Experimental results

## S (S8, S 2p, referenced to C 1s = 285.0 eV, for S)
Measured results
core-level binding energy: 164.3 eV

## K2BeF4 (2p3/2, charging-corrected, relative to vacuum, for K)
Measured results
core-level binding energy: 298.5 eV

## Te (3d5/2, approximate, referenced to C 1s = 284.6 eV, for Te)
Measured results
core-level binding energy: 572.6 eV

## ZnO (film, O 1s, component peak in chemical-bath ZnS(O,OH) film on Ni, for O)
Measured results
core-level binding energy: 529.8 eV

## Sr2FeMoO6 (powder, double perovskite, 3d3/2, Mo6+ component, unannealed, slightly oxygen-deficient, for Mo)
Measured results
core-level binding energy: 235.68 eV

## Al (2p1/2, for Al)
Measured results
core-level binding energy: 72.9 eV

## CuS (2p3/2, lower-energy of two Cu components, for Cu)
Measured results
core-level binding energy: 932.2 eV

## GdTaO4 (3d5/2, relative to vacuum level, for Gd)
Measured results
core-level binding energy: 1194.9 eV

## Pt (4f7/2, approximate, for Pt)
Measured results
core-level binding energy: 71.1 eV

## AlF3 (powder, η, Al 2p, main species, charge reference C 1s 285 eV, for Al)
Measured results
core-level binding energy: 78.3 eV

## Zn (2p3/2, relative to Fermi level, for Zn)
Measured results
core-level binding energy: 1021.8 eV

## SnS (Sn 3d5/2, Sn2+, surface-cleaned, for Sn)
Measured results
core-level binding energy: 485.57 eV